Values from experiment

- SiO2 (in the basal plane): Young's modulus (measured) 76.53 GPa
- MoS2 (suspended nanosheets 5-20 layers thick, in the basal plane): Young's modulus (measured) 350 GPa
- Cu (polycrystal, hard-drawn): Young's modulus (measured) 122.98 GPa
- TiC (film, coating on cemented carbide): Young's modulus (measured) 373 GPa
- KAlSi2O6 (ceramic, leucite, made by heat-treating a geopolymer): Young's modulus (measured) 65 GPa
- ZrO2 (ceramic, 0-5% porosity, 294 K): Young's modulus (measured) 152 GPa
- KAl3Si3O10(OH)2 (muscovite): Young's modulus (measured) 78.9 GPa
- Al2O3 (ceramic, sintered): Young's modulus (measured) 400 GPa